Reported measurements

| compound | elastic constant C23 [GPa], measured |
|---|---|
| Mg1.8Fe0.2SiO4 (olivine, 700 K) | 72.3 |